Experimental results

Task: give the experimental result for ZnSe (film, acceptor, N acceptor concentration 9.54e17 cm-3, for N).
Answer: defect level above the valence band 92 meV

Q: What defect level above the valence band has been measured for GaN (acceptor, C on N site, -/0 level, low temperature, for C)?
A: 916 meV.